Experimental results

composition	bond length (measured) [Å]
Sn2F6 (Fm-3m, powder, γ, ordered ReO3 type, Sn(II) site, for Sn-F, 497 K)	2.3
CsF (for Cs-F)	3
La2Zr2O7 (Fd-3m, pyrochlore, for La-O)	2.3
Cs2Re2Cl8(H2O) (P21/c, in the Re2Cl8 2- ion, for Re-Re)	2.2
NbCl4 (short distance within Nb pairs of chain, for Nb-Nb)	3
Na0.76K0.04Ba0.2Nb0.72Sb0.08Ti0.2O3 (ceramic, cubic, for Na-O)	2.8
(NH4)2Cd(SO4)2(H2O)6 (P21/c, Tutton salt, shortest of three metal-water distances (M-O9), for Cd-O)	2.2
Hg2Mn2SF6 (Fd-3m, powder, pyrochlore, for Hg-S)	2.4